Measured properties

Task: give the experimental result for Li0.532Ga0.468 (β, 53.2 at.% Li, Li-rich, for Li, 298 K).
Answer: diffusion coefficient 1.2e-07 cm²/s

Q: What diffusion coefficient has been measured for Cu (polycrystal, for Zn, 1220 K)?
A: 2.27e-09 cm²/s.

Task: give the experimental result for Fe (fcc, for Mn, 1273 K).
Answer: diffusion coefficient 1e-12 cm²/s

Task: give the experimental result for K2SrCl4 (tracer, pressed tablets, error 50%, for K, 758 K).
Answer: diffusion coefficient 4e-10 cm²/s

Q: What diffusion coefficient has been measured for (NH4)3PMo12O40 (4.35 um particles, ion exchange from 0.1 M solution, for Tl, 297.75 K)?
A: 2.5e-10 cm²/s.

Q: What diffusion coefficient has been measured for GaAs (n-type, for Cu, 773 K)?
A: 1.5e-07 cm²/s.

Task: give the experimental result for CdS (for Na, 1073 K).
Answer: diffusion coefficient 3e-07 cm²/s

Task: give the experimental result for Cu (volume self-diffusion at 0.9 of melting point, for Cu, 1220 K).
Answer: diffusion coefficient 7.3e-10 cm²/s